Values from experiment

formula, source, thermal conductivity [W/(m K)]
"Ba8.01Ga16.61Si28.93 (3.2e+21 carriers per cm³, type I clathrate, total, 298 K)", experimental, 2
"B6P (R-3m, polycrystal, boron carbide type, 300 K)", experimental, 38